Experimental results

compound & method & bond length [Å] \\
\hline
FeO (Fm-3m, rocksalt, mean over the MX6 octahedron, for Fe-O) & experiment & 2.16 \\
Ba3Al3P5 (R-3c, Al1-P1 bond, shorter of two, for Al-P) & experiment & 2.401 \\
IrP3 (Im-3, skutterudite, for Ir-P) & experiment & 2.345 \\
TiO2 (metal-metal separation in chain along c, for Ti-Ti) & experiment & 2.96 \\